Laboratory data

In the laboratory, CrCl3 (D0_4, trigonal, 298 K) shows a formation enthalpy of -554.8 kJ/mol.
In the laboratory, Cd(OH)2 (hexagonal, 298 K) shows a formation enthalpy of -560.7 kJ/mol.
According to lab measurements, Na3VO4 (298 K) has a formation enthalpy of -1756 kJ/mol.
In the laboratory, U3O8 (orthorhombic, 298 K) shows a formation enthalpy of -3574 kJ/mol.
In the laboratory, Rh2S3 (orthorhombic, 298 K) shows a formation enthalpy of -243 kJ/mol.
In the laboratory, CaS (oldhamite, 298 K) shows a formation enthalpy of -478.1 kJ/mol.
According to lab measurements, OsCl4 (298 K) has a formation enthalpy of -254.8 kJ/mol.
According to lab measurements, WO3 has a formation enthalpy of -843.4 kJ/mol.
In the laboratory, RbTaCl6 (298 K) shows a formation enthalpy of -1363.9 kJ/mol.
According to lab measurements, Ge3N4 (298 K) has a formation enthalpy of -68.2 kJ/mol.
According to lab measurements, UO2(NO3)2(H2O)6 (298 K) has a formation enthalpy of -3200 kJ/mol.
In the laboratory, RbClO3 (298 K) shows a formation enthalpy of -392.4 kJ/mol.